## Si ((100) face, n-type Si, single-crystal NiSi2 layer, with NiSi2)
Experimental results
Schottky barrier for electrons: 0.48 eV

## Si (n-type, with Cr)
Experimental results
Schottky barrier for electrons: 0.6 eV

## Si (n-type, with ZrSi2)
Experimental results
Schottky barrier for electrons: 0.55 eV

## SiC (P63mc, 6H, n-type, with Ni, 300 K)
Experimental results
Schottky barrier for electrons: 1.39 eV

## GaAs (n-type, PtAs2 formed at Pt contact by annealing, with PtAs2, 298 K)
Experimental results
Schottky barrier for electrons: 0.87 eV

## ZnO ((0001) face, hydrogen peroxide treated, ideality factor 1.15, with Pt)
Experimental results
Schottky barrier for electrons: 0.93 eV

## Si ((111) face, n-type Si, polycrystalline metal, UHV cleaved, with K, 80 K)
Experimental results
Schottky barrier for electrons: 0.73 eV

## SiO2 (amorphous, film, with W)
Experimental results
Schottky barrier for electrons: 3.6 eV

## GaN (film, undoped n-type, grown on sapphire by HVPE, with Au)
Experimental results
Schottky barrier for electrons: 0.84 eV

## SiC (4H, approximate value, with Ti)
Experimental results
Schottky barrier for electrons: 1.1 eV

## Ge (n-type, with Au, 298 K)
Experimental results
Schottky barrier for electrons: 0.63 eV

## Si ((111) face, n-type, with Pt)
Experimental results
Schottky barrier for electrons: 0.8 eV

## SiC (4H, n-type, apparent barrier, ideality factor 1.62, with Pd, 300 K)
Experimental results
Schottky barrier for electrons: 1.42 eV

## InP ((110) face, in situ cleaved, n-type, with Au)
Experimental results
Schottky barrier for electrons: 0.5 eV

## ZnSe ((001) face, n-type, laterally homogeneous, image-force lowering not corrected, with Au)
Experimental results
Schottky barrier for electrons: 1.38 eV

## GaAs ((-1-1-1) face, laterally homogeneous contact, image-force corrected, with MnSb)
Experimental results
Schottky barrier for electrons: 0.94 eV

## GaAs ((111) face, n-type, chemically etched surface, with Ni, 300 K)
Experimental results
Schottky barrier for electrons: 0.67 eV

## CdTe (vacuum cleaved, with Au, 300 K)
Experimental results
Schottky barrier for electrons: 0.6 eV

## SiC (P63mc, film, (000-1) face, 6H, n-type epilayer, off-oriented C face, ideality factor 1.08-1.21, with Au, 298 K)
Experimental results
Schottky barrier for electrons: 1.5 eV

## GaN (Ni/Au contact, without sulfide treatment, with Ni)
Experimental results
Schottky barrier for electrons: 0.856 eV

## GaP (n-type, chemically etched surface, with Cu, 300 K)
Experimental results
Schottky barrier for electrons: 1.32 eV

## GaAs (zero bias, CVD W, surface treated at 480 C in 1e-3 Torr AsH3, with W)
Experimental results
Schottky barrier for electrons: 0.8 eV

## GaAs (film, MBE-grown GaAs, with Au, 298 K)
Experimental results
Schottky barrier for electrons: 1.01 eV

## Si (n-type, doping below 1e17 cm-3, with ZrSi2)
Experimental results
Schottky barrier for electrons: 0.55 eV